Measured properties

## U (6s, for U)
Lab-measured results
core-level binding energy: 43.9 eV

## Ge (2p3/2 line, Ge-Ge peak, SiH4-passivated surface, approximate, for Ge)
Lab-measured results
core-level binding energy: 1217.4 eV

## La (4p3/2, for La)
Lab-measured results
core-level binding energy: 195 eV

## In2O3 (film, O 1s, lattice oxygen near In3+, Sn-doped (ITO, 10% SnO2 target), C 1s at 284.8 eV, for O, 298 K)
Lab-measured results
core-level binding energy: 529.95 eV

## NaBr (2p3/2, for Br)
Lab-measured results
core-level binding energy: 1549 eV

## As (2p3/2, for As)
Lab-measured results
core-level binding energy: 1323.1 eV

## Sn (3d5/2, for Sn)
Lab-measured results
core-level binding energy: 484.8 eV

## HgS (red, 4f7/2, ref Au 4f7/2 84.0 eV, for Hg)
Lab-measured results
core-level binding energy: 100.7 eV

## Ga2O3 (C2/m, β, O 1s, UHV-cleaved, for O)
Lab-measured results
core-level binding energy: 532 eV

## Al2O3 (2p, for Al)
Lab-measured results
core-level binding energy: 73.85 eV

## U (4d3/2, for U)
Lab-measured results
core-level binding energy: 778.3 eV

## Te (3d3/2, for Te)
Lab-measured results
core-level binding energy: 582.4 eV

## Al (2p, metal, for Al)
Lab-measured results
core-level binding energy: 72.7 eV

## NaBr (3s, for Br)
Lab-measured results
core-level binding energy: 255.9 eV

## Na3RhCl6 (3d5/2, for Rh)
Lab-measured results
core-level binding energy: 310 eV

## Cd (4s, for Cd)
Lab-measured results
core-level binding energy: 108 eV